Measured properties

According to lab measurements, NaBr (2p, relative to vacuum, charging corrected, for Na) has a core-level binding energy of 35.3 eV. According to lab measurements, SrO (Sr 3d5/2, for Sr) has a core-level binding energy of 135.1 eV. In the laboratory, Cr (2p1/2, for Cr) shows a core-level binding energy of 584 eV. In the laboratory, Au (4p3/2, for Au) shows a core-level binding energy of 546.2 eV. According to lab measurements, Zr (3d5/2, for Zr) has a core-level binding energy of 178.8 eV. According to lab measurements, BiOBr (powder, 1s, lower of two fitted peaks, for O) has a core-level binding energy of 529.3 eV. According to lab measurements, Mo (N1, for Mo) has a core-level binding energy of 62 eV. According to lab measurements, SnO (3d5/2, for Sn) has a core-level binding energy of 486.8 eV. According to lab measurements, Er (4d, same value listed for 3/2 and 5/2, for Er) has a core-level binding energy of 167.6 eV. In the laboratory, Si3N4 (amorphous, film, Si 2p, CVD film, for Si) shows a core-level binding energy of 101.4 eV. In the laboratory, Cu2ZnSnS4 (film, 3d3/2; grown by SILAR, for Sn) shows a core-level binding energy of 495.21 eV. In the laboratory, Ga2O3 (Ga 2p3/2, for Ga) shows a core-level binding energy of 1117.1 eV. According to lab measurements, Fe2P (2p3/2, for P) has a core-level binding energy of 129.5 eV. According to lab measurements, Ca10(PO4)6(OH)2 (film, 2s, sputtered in O2, C 1s at 284.6 eV, for Ca) has a core-level binding energy of 438.7 eV. According to lab measurements, NiO (Ni 2p3/2, referenced to C 1s 285.0 eV, for Ni) has a core-level binding energy of 854.6 eV. In the laboratory, Li3NiMnCoO6 (layered, 2p3/2, Co3+, for Co) shows a core-level binding energy of 779.5 eV. According to lab measurements, YBa2Cu3O6 (tetragonal, O 1s, bulk plane oxygen, for O) has a core-level binding energy of 528.8 eV. In the laboratory, NiO (2p3/2, higher-energy of two listed peaks, for Ni) shows a core-level binding energy of 855.7 eV. In the laboratory, CuSO4 (2p3/2, for Cu) shows a core-level binding energy of 935.5 eV. According to lab measurements, TiO2 (film, anatase, 2p3/2, Cu-doped sol-gel film on glass fibre, for Ti) has a core-level binding energy of 457.8 eV. According to lab measurements, SiC (C 1s, for C) has a core-level binding energy of 283.2 eV. In the laboratory, Bi (4f7/2, Bi0 component of fitted peak, for Bi) shows a core-level binding energy of 157.1 eV. According to lab measurements, P (2p3/2, for P) has a core-level binding energy of 130 eV. In the laboratory, Pr6O11 (3d3/2, relative to vacuum level, for Pr) shows a core-level binding energy of 962.3 eV. According to lab measurements, FeAsS (powder, arsenopyrite, As-Fe component, line not stated; surface oxidised in Na2CO3 solution, for As) has a core-level binding energy of 40.81 eV. According to lab measurements, Te (4p, for Te) has a core-level binding energy of 103.3 eV. According to lab measurements, Sr (2p1/2, for Sr) has a core-level binding energy of 2007 eV. According to lab measurements, KBr (3d5/2, for Br) has a core-level binding energy of 70 eV. According to lab measurements, CsI (3p3/2, for I) has a core-level binding energy of 873.6 eV. According to lab measurements, Ru (film, 3d3/2, for Ru) has a core-level binding energy of 284.12 eV. According to lab measurements, Ru (2p3/2, for Ru) has a core-level binding energy of 2838 eV. In the laboratory, ZnO (O 1s, lattice oxygen, for O) shows a core-level binding energy of 531.2 eV.